Measured properties

compound & method & magnetic order \\
\hline
DyRh4B4 (ferromagnetic but complex) & experiment & ferromagnetic \\
ErNi2B2C (incommensurate spin density wave) & experiment & antiferromagnetic \\
GdCu (Pm-3m, CsCl) & experiment & antiferromagnetic \\
Fe3Sn & experiment & ferromagnetic \\